{"formula": "Y (Im-3m, bcc, high-temperature form, above 1478 C)", "source": "experimental", "unit cell": "a = 4.08 Å"}
{"formula": "CrSe (α hP4)", "source": "experimental", "unit cell": "a = 3.69 Å"}